Measured properties

According to lab measurements, As (calorimetric) has a Debye temperature of 285 K.
In the laboratory, ZnO shows a Debye temperature of 305 K.
In the laboratory, Ge (Fd-3m, diamond, calorimetric, 0 K) shows a Debye temperature of 374 K.
According to lab measurements, Fe (fit to whole heat capacity curve, calorimetric) has a Debye temperature of 453 K.
According to lab measurements, K (low-temperature limit, calorimetric) has a Debye temperature of 91.1 K.
In the laboratory, Zn (extrapolated to 0 K, elastic, 0 K) shows a Debye temperature of 327.1 K.
According to lab measurements, Ge (from low-temperature T^3 slope, calorimetric) has a Debye temperature of 361 K.
According to lab measurements, GeTe (from liquid-helium-range heat capacity, calorimetric) has a Debye temperature of 166 K.
In the laboratory, Pb0.98Mn0.02Te (elastic) shows a Debye temperature of 159 K.
According to lab measurements, NaBr (from elastic constants, elastic) has a Debye temperature of 208 K.
In the laboratory, MgFeSiO4 (α (olivine), mean from high-temperature heat capacity, 350-700 K, calorimetric, 350 to 700 K) shows a Debye temperature of 800 K.
In the laboratory, Tl (fit where heat capacity is half the Dulong-Petit value, calorimetric) shows a Debye temperature of 96 K.
According to lab measurements, C (Fd-3m, diamond) has a Debye temperature of 1950 K.
In the laboratory, Cu (low-temperature limit, calorimetric) shows a Debye temperature of 343 K.
According to lab measurements, N2O (solid, from low-temperature heat capacity, calorimetric) has a Debye temperature of 127 K.
According to lab measurements, VO1.990 (from heat capacity at 50-100 K, calorimetric) has a Debye temperature of 890 K.
In the laboratory, Cd (hcp) shows a Debye temperature of 210 K.
In the laboratory, Cu (from specific heat between 1/3 and 2/3 of theta, calorimetric) shows a Debye temperature of 310 K.
According to lab measurements, Fe (elastic) has a Debye temperature of 477 K.
According to lab measurements, Rh (limit T to 0 K, calorimetric) has a Debye temperature of 512 K.
In the laboratory, Ge (Fd-3m, diamond, matched to low-temperature limit of heat capacity, calorimetric) shows a Debye temperature of 370 K.
In the laboratory, Mn (low temperature, calorimetric) shows a Debye temperature of 410 K.
In the laboratory, K (from measurements near half the Debye temperature) shows a Debye temperature of 100 K.
In the laboratory, Hg (solid, limit as T approaches 0 K) shows a Debye temperature of 72 K.